Reported measurements

compound	reflectance (lab-measured) [%]
Sb2S3 (at 470 nm, stibnite, middle principal value)	42.5
Cd (at 9000 nm, polished, near-normal incidence)	98
Au (at 1550 nm, electropolished)	99.3
Pd6.5Ag0.5Pb4 (P3121, at 470 nm, norilskite, Re' (partly extraordinary), natural mineral)	48.8